Measured properties

| formula | static permittivity, lab-measured |
|---|---|
| PbSe (298 K) | 280 |
| CdS (along c) | 9 |
| GaAs (298 K) | 13 |
| ZnTe (cubic, 298 K) | 9.7 |
| Ba3(Zr0.0645Ni0.1625Zn0.816Ta1.957)O9 (ceramic, perovskite, microwave frequency) | 29 |
| BaTiO3 (at 1 MHz, typical commercial dielectric, 293 K) | 3000 |
| KTaO3 (cubic, 180.3 K) | 375 |
| Mg3Sm4Al44O75 (ceramic, at microwave frequency) | 16 |
| YTiTaO6 (ceramic, at microwave frequency) | 22 |
| Pb(In0.5Nb0.5)0.24(Mg0.3333Nb0.6667)0.49Ti0.27O3 (perovskite, 3m, single-domain, [111]-poled, constant stress, along polar axis, along c, 298 K) | 650 |
| Si (semi-insulating) | 12 |
| Al2O3 (film) | 7.7 |
| LiTaO3 (along polarisation direction, along c) | 47 |
| Al2O3 (film, thin film capacitor dielectric) | 9 |
| Al2O3 (R-3c, ceramic, corundum, microwave ceramic) | 10 |
| BeO (in the basal plane) | 6.9 |
| (CaTiO3)0.75(SmAlO3)0.25 (ceramic, perovskite, at microwave frequency) | 51 |
| La5GaTi3O15 (ceramic, at microwave frequencies) | 36 |
| BaTiO3 (ceramic, 0.5 wt% Yb additive, at 1 kHz, 300 K) | 1290 |
| MgWO4 (epsilon22 component, at 5-500 kHz, 298 K) | 18 |
| SiO2 (amorphous, fused quartz, quartz fibre, at 1 MHz) | 3.8 |
| Ba0.5Sr0.5TiO3 (film, 210 nm PLD film on LSCO/MgO, 293 K) | 410 |
| Ba(Tb0.5Ta0.5)O3 (ceramic, microwave) | 36 |
| MgF2 (ceramic, hot-pressed) | 5.1 |
| SiO2 (quartz, at 75 cm wavelength (about 400 MHz), along c) | 4.6 |
| (NH4)2BeF4 (at 100 kHz, along b, 123 K) | 7.8 |
| AlN (ceramic, at MHz frequency, substrate-grade ceramic) | 8.9 |
| H2 (solid, para-hydrogen, at melting point, 13.803 K) | 1.3 |
| MgO (substrate, microwave) | 9.8 |
| Si3N4 (ceramic, commercial dense ceramic) | 8 |
| ZnO (along c) | 8.8 |
| Na0.5K0.5NbO3 (ceramic, poled, along poling axis, constant stress, low signal, 298 K) | 496 |